Measurements on Sr (293 K) yield a resistivity of 14 μΩ cm.

By experiment, one obtains for Ni (ideal, residual resistivity subtracted, 273 K) a resistivity of 6.2 μΩ cm.

Measurements on Cu (residual resistivity subtracted, 200 K) yield a resistivity of 1.06 μΩ cm.

Measurements on Ag0.899Pd0.101 (solid solution) yield a resistivity of 5.98 μΩ cm.

Measurements on Na (298 K) yield a resistivity of 4.75 μΩ cm.

By experiment, one obtains for Ho a resistivity of 76.9 μΩ cm.

Measurements on C (graphite, pyrolytic graphite, along a) yield a resistivity of 500 μΩ cm.

Measurements on Cu (annealed, 293 K) yield a resistivity of 1.73 μΩ cm.

Measurements on Mn (300 K) yield a resistivity of 144.2 μΩ cm.

Measurements on Ag0.497Pd0.503 (50 wt% Ag, 100 K) yield a resistivity of 29.3 μΩ cm.

Measurements on Pt0.916W0.084 (polycrystal, 8 wt% W, solid solution alloy wire) yield a resistivity of 59 μΩ cm.

By experiment, one obtains for Ag (at 0.90 of melting temperature) a resistivity of 7 μΩ cm.

By experiment, one obtains for Cd (ideal, residual resistivity subtracted, 250 K) a resistivity of 6.2 μΩ cm.

Measurements on Yb (ideal, residual resistivity subtracted, 250 K) yield a resistivity of 24.4 μΩ cm.

By experiment, one obtains for ZrN (77 K) a resistivity of 2.5 μΩ cm.

Measurements on Cu (electrolytic, RRR about 110, 293 K) yield a resistivity of 1.68 μΩ cm.